Experimental results

Experiment gives SnO2 (film, 3.2e+20 carriers per cm³, F-doped, sprayed on glass at 600 C) an electron mobility of 35 cm²/(V s).
Experiments find that PbTe (1e+17 carriers per cm³, n-type, highest value observed, 4 K) has an electron mobility of 3000000 cm²/(V s).
Experiment gives ZnO (P63mc, film, 1.2e+21 carriers per cm³, wurtzite, n-type, Al-N codoped polycrystalline film, annealed in 30% N2 at 300 C, Hall) an electron mobility of 0.225 cm²/(V s).
Experiment gives SiC (R3m, 15R, n-type, N-doped, annealed at 2300 C, 100 K) an electron mobility of 2400 cm²/(V s).
Experiment gives GaAs (approximate, 298 K) an electron mobility of 8000 cm²/(V s).
Experiment gives ZnO (P63mc, film, 5e+19 carriers per cm³, wurtzite, undoped, vacuum-deposited, c-axis oriented film, Hall, 298 K) an electron mobility of 4.2 cm²/(V s).
Experiments find that GaSb (pure material, approximate guide value, 300 K) has an electron mobility of 4000 cm²/(V s).
Experiments find that AgI (F-43m, sphalerite, 298 K) has an electron mobility of 30 cm²/(V s).